Bi3TiNbO9 (ceramic, combustion-synthesised) by measurement -> static permittivity 70
K0.95Li0.05Ta0.34Nb0.66O3 (unpoled multidomain, heating run, loss tangent 0.083, 298 K) by measurement -> static permittivity 858